Experimental results

As measured, Gd2SnS5 (orthorhombic, Sm2SnS5 type) is found to have a unit cell of a = 11.16 Å, b = 7.75 Å, c = 3.88 Å. Ni (film, brush-plated nickel, from (311) reflection) was studied experimentally, and its unit cell equals a = 3.523 Å. Mg12Nd (I4/mmm, ThMn12 type) was studied experimentally, and its unit cell equals a = 10.31 Å, c = 5.93 Å. As measured, Ag2Hg3GeS6 (tetragonal) is found to have a unit cell of a = 14.619 Å, c = 20.796 Å. As measured, LuAlZn6O9 (P63/mmc, (1,6)-type) is found to have a unit cell of a = 3.313 Å, c = 42.82 Å. ZnYb2S4 (olivine type, along c) was studied experimentally, and its unit cell equals c = 6.278 Å. As measured, SmRh4B4 (P42/nmc, 293 K) is found to have a unit cell of a = 5.324 Å, c = 7.449 Å. Na0.38K0.12Ca1.8Mg5.2Al0.23Si7.8O22(OH)1.3F0.7 (tremolite) was studied experimentally, and its unit cell equals a = 9.863 Å, b = 18.048 Å, c = 5.285 Å.